formula	core-level binding energy (measured) [eV]
Ag (3d5/2, bulk metal, for Ag)	368.2
Cs (4d5/2, for Cs)	78
YBa2Cu3O7 (ceramic, 5p, upper line of pair, oxygen content not exactly stated, for Ba)	14
BaMn0.7Cu0.3O3 (O 1s, lattice oxygen component, nominal composition, for O)	528.9
Cu2ZnSn(S0.3Se0.7)4 (2p3/2, for Zn)	1021.1
NiO (film, 1s oxide component, film deposited at 19.4% O2, C 1s at 284.8 eV, for O)	529.69
Dy (4d, unsplit, for Dy)	154
Nb2O5 (O 1s, oxide component, clean surface, referenced to C 1s at 285.0 eV, for O, 298 K)	530.6
K2NaPdF6 (2p1/2, for K)	295.9
ZnO (1s, for O)	530.3
Ga (3d, unresolved doublet, for Ga)	18.34
LiAlSi2O6 (spodumene, 2p, for Si)	102.46
Tl2Ba2CuO6 (3d5/2, for Ba)	777.9
LaFe4Sb12 (3d5/2, for Sb)	528
K (3p, for K)	18
Cu (film, fcc, 2p, wide survey spectrum, electroless coating, for Cu)	934